Experimental results

Zr (hexagonal, 298 K) by measurement -> elastic constant C66 35.5 GPa
CaCO3 (aragonite, 298 K) by measurement -> elastic constant C66 42.74 GPa
KY(WO4)2 (dielectric axes frame, X=Nm, Y=Ng, Z=Np) by measurement -> elastic constant C66 33.5 GPa
CsH2AsO4 (tetragonal) by measurement -> elastic constant C66 1.7 GPa
(NH4)2BeF4 (230 K) by measurement -> elastic constant C66 9.39 GPa
Zn by measurement -> elastic constant C66 70.8 GPa
GaN by measurement -> elastic constant C66 123 GPa
PbMoO4 (tetragonal, 293 K) by measurement -> elastic constant C66 35.4 GPa
NaNH4SeO4(H2O)2 (orthorhombic, 293 K) by measurement -> elastic constant C66 5.23 GPa